Laboratory data

In the laboratory, Pr6Ge2.5S14 (hexagonal) shows a unit cell of c = 5.81 Å. According to lab measurements, ZrSiO4 (I41/amd, powder, zircon, natural, slightly radiation-damaged, R300 size fraction) has a unit cell of a = 6.608 Å, c = 6.012 Å. In the laboratory, HoTiO3 (orthorhombic) shows a unit cell of a = 5.339 Å, b = 5.665 Å, c = 7.626 Å. In the laboratory, CaRuO3 (distorted perovskite) shows a unit cell of a = 5.524 Å, b = 7.649 Å, c = 5.354 Å. In the laboratory, Fe0.88Co0.12Si2 (OsSi2 type, solubility limit, 298 K) shows a unit cell of a = 9.918 Å, b = 7.798 Å, c = 7.84 Å. According to lab measurements, BaFe1.95Cr0.05As2 (I4/mmm, powder, ThCr2Si2 type, at about 0.1 GPa, 298 K) has a unit cell of a = 3.962 Å, c = 13.076 Å. In the laboratory, K2EuSiSe5 (monoclinic, 171 K) shows a unit cell of a = 11.669 Å, b = 9.844 Å, c = 8.917 Å. According to lab measurements, LuGaO3 (orthorhombic perovskite-like) has a unit cell of a = 5.188 Å, b = 5.505 Å, c = 7.484 Å.